Q: What superconducting temperature has been measured for C8KH0.19 (stage 1)?
A: 0.2 K.

Q: What superconducting temperature has been measured for Li0.31ZrNCl (powder, YOF type)?
A: 11.3 K.

Q: What superconducting temperature has been measured for Mo2B?
A: 5.86 K.

Q: What superconducting temperature has been measured for La1.874Sr0.126CuO4 (underdoped)?
A: 32 K.

Task: give the experimental result for YBa2(Cu0.975Ni0.0125Zn0.0125)3O7.
Answer: superconducting temperature 69 K

Task: give the experimental result for W.
Answer: superconducting temperature 0.015514 K

Q: What superconducting temperature has been measured for Tl2Sr2CaCu2O8 (approximate value)?
A: 44 K.

Q: What superconducting temperature has been measured for Sn?
A: 3.73 K.